Laboratory data

Measurements on Ti (atomisation enthalpy) yield a cohesive energy of 471 kJ/mol.

Measurements on Ru (atomization enthalpy at 25 C, 298 K) yield a cohesive energy of 650.1 kJ/mol.

By experiment, one obtains for Ca (atomization enthalpy at 298 K, 298 K) a cohesive energy of 178.2 kJ/mol.

Measurements on Li (Im-3m, bcc, sublimation enthalpy near room temperature) yield a cohesive energy of 161.6 kJ/mol.

By experiment, one obtains for La (standard enthalpy of atomisation) a cohesive energy of 435 kJ/mol.

Measurements on Li (sublimation enthalpy at 298 K, 298 K) yield a cohesive energy of 161 kJ/mol.

Measurements on V (heat of atomization) yield a cohesive energy of 514.2 kJ/mol.

Measurements on Re (atomisation enthalpy at 25 C, 298 K) yield a cohesive energy of 774 kJ/mol.

Measurements on C (Fd-3m, diamond, stated as bond energy) yield a cohesive energy of 711 kJ/mol.

By experiment, one obtains for Pt (atomization enthalpy at 0 K, 0 K) a cohesive energy of 564 kJ/mol.

Measurements on Sn (enthalpy of atomisation at 298 K, 298 K) yield a cohesive energy of 301.2 kJ/mol.

By experiment, one obtains for La (enthalpy of atomization at 298 K, 298 K) a cohesive energy of 435 kJ/mol.

By experiment, one obtains for Cs (energy of sublimation) a cohesive energy of 78 kJ/mol.

Measurements on Rh (enthalpy of atomization at room temperature, 298 K) yield a cohesive energy of 556 kJ/mol.

Measurements on Sr (sublimation enthalpy to monatomic gas at 298 K, 298 K) yield a cohesive energy of 164.4 kJ/mol.

By experiment, one obtains for Au (standard atomization enthalpy) a cohesive energy of 369 kJ/mol.

By experiment, one obtains for Tl (standard enthalpy of atomisation) a cohesive energy of 185 kJ/mol.

By experiment, one obtains for MgSO4 (298 K) a cohesive energy of 2708.1 kJ/mol.

By experiment, one obtains for Nb (standard enthalpy of atomisation, 298 K) a cohesive energy of 721 kJ/mol.

By experiment, one obtains for Ni (standard enthalpy of atomisation) a cohesive energy of 430.1 kJ/mol.

Measurements on Cs (standard atomisation enthalpy, 298 K) yield a cohesive energy of 78 kJ/mol.

Measurements on Ar (solid, approximate, sum of latent heats of melting and vaporisation) yield a cohesive energy of 7.7 kJ/mol.

By experiment, one obtains for Hf (atomisation enthalpy) a cohesive energy of 619 kJ/mol.

By experiment, one obtains for Co (atomisation enthalpy at 298 K, 298 K) a cohesive energy of 428.4 kJ/mol.

By experiment, one obtains for Mg (enthalpy of atomization) a cohesive energy of 146 kJ/mol.

By experiment, one obtains for K (Im-3m, bcc, enthalpy of sublimation) a cohesive energy of 90 kJ/mol.

Measurements on Nb (bcc, heat of atomization at 298 K, 298 K) yield a cohesive energy of 774 kJ/mol.

By experiment, one obtains for Mo (enthalpy of atomization) a cohesive energy of 651 kJ/mol.

By experiment, one obtains for Mg (standard enthalpy of atomisation, 298 K) a cohesive energy of 150 kJ/mol.

By experiment, one obtains for Tc (atomisation enthalpy at 298 K, 298 K) a cohesive energy of 678 kJ/mol.

Measurements on In (standard atomisation enthalpy at 298 K, 298 K) yield a cohesive energy of 243 kJ/mol.

By experiment, one obtains for Tb (atomisation enthalpy at 298.15 K, 298 K) a cohesive energy of 388.7 kJ/mol.